Reported measurements

As measured, Li (Im-3m, bcc, theoretical (X-ray) density, 298 K) is found to have a density of 0.534 g/cm³.